Reported measurements

YNi2B2C (calorimetric, 1.5 to 100 K) was studied experimentally, and its Debye temperature equals 490 K. FeS2 (representative value) was studied experimentally, and its Debye temperature equals 630 K. As measured, TaC (per gram-atom basis, average or preferred value, calorimetric) is found to have a Debye temperature of 616 K. HgTe (F-43m, sphalerite) was studied experimentally, and its Debye temperature equals 141 K. As measured, Cr (cubic, elastic, 0 K) is found to have a Debye temperature of 589.57 K. As measured, Se (75 K) is found to have a Debye temperature of 150 K. As measured, Al (Debye fit to heat capacity data, calorimetric) is found to have a Debye temperature of 390 K. Ca (effective value at T near half the Debye temperature, calorimetric) was studied experimentally, and its Debye temperature equals 230 K. As measured, Cu (from T^3 term at 1-5 K, calorimetric) is found to have a Debye temperature of 343.8 K. As measured, Ce2C3 (diffraction, 296 K) is found to have a Debye temperature of 344 K. As measured, HgTe is found to have a Debye temperature of 141.5 K. LaRh2Si2 was studied experimentally, and its Debye temperature equals 330 K. As measured, W (bcc, calorimetric, 0 K) is found to have a Debye temperature of 388 K. Ta (from heat capacity near T = half theta, calorimetric) was studied experimentally, and its Debye temperature equals 230 K. As measured, Na (moderate-temperature value) is found to have a Debye temperature of 150 K. Zn (fit to 10-300 K data, corrected from isotope to natural element) was studied experimentally, and its Debye temperature equals 240 K. As measured, Bi (fit where heat capacity is half the Dulong-Petit value, calorimetric) is found to have a Debye temperature of 120 K. Nb0.2Re0.2Zr0.2Hf0.2Ti0.2 (bcc, calorimetric) was studied experimentally, and its Debye temperature equals 256.6 K. As measured, Cs (Im-3m, bcc) is found to have a Debye temperature of 38 K. Zr0.897Y0.206O2.103 (Fm-3m, fluorite, Hill average of single-crystal elastic constants, elastic, 298 K) was studied experimentally, and its Debye temperature equals 631.6 K. As measured, Ne (solid) is found to have a Debye temperature of 74.6 K. As measured, Cd (fitted to heat capacity curve, calorimetric) is found to have a Debye temperature of 168 K. As measured, ThNi4.5Al0.5 (polycrystal, Haucke compound, calorimetric) is found to have a Debye temperature of 359.2 K. KCl (from elastic constants extrapolated to 0 K, elastic, 0 K) was studied experimentally, and its Debye temperature equals 236 K.